Values from experiment

According to lab measurements, MgSiO3 (Pnma, perovskite, adiabatic, 298 K) has a pressure derivative of the bulk modulus of 4.4.
According to lab measurements, RbBr (Fm-3m, NaCl structure) has a pressure derivative of the bulk modulus of 5.59.
According to lab measurements, CuCrO2 (R-3m, powder, delafossite, rhombohedral) has a pressure derivative of the bulk modulus of 5.3.
In the laboratory, TiO2 (tetragonal, adiabatic modulus) shows a pressure derivative of the bulk modulus of 6.8.